Laboratory data

compound & method & Schottky barrier for electrons [eV] \\
\hline
GaAs ((100) face, n-type, sulfur-passivated surface, apparent barrier, degraded by annealing above 350 C, with RuO2, 298 K) & experiment & 0.71 \\
GaN (film, 7.6e+14 carriers per cm³, Ga-face, homoepitaxial, ideality factor 1.03, with Ni, 298 K) & experiment & 0.81 \\
GaN (film, n-type, HCl-treated surface, annealed at 400 C, ideality 1.25, with Pt) & experiment & 1.01 \\
ZnS (α, n-type, with Au) & experiment & 2.1 \\
SrBi2Ta2O9 (with Pt) & experiment & 0.83 \\
SiO2 (amorphous, film, SiO2 electron affinity taken as 0.9 eV, with Ag) & experiment & 4.07 \\
InP (n-type; average where reported values spread, with Al, 300 K) & experiment & 0.5 \\
GaAs ((100) face, 1e+16 carriers per cm³, n-type, SiCl4 reactive ion etched surface, mean of main distribution, with Au, 298 K) & experiment & 0.81 \\
GaAs (n-type, with Pd) & experiment & 0.815 \\
Si ((100) face, n-type, with Ni) & experiment & 0.59 \\
EuSe (film, estimated from slope of tunnelling I-V, zero magnetic field, with Al) & experiment & 0.5 \\
Si (thick diode, with Ag) & experiment & 0.79 \\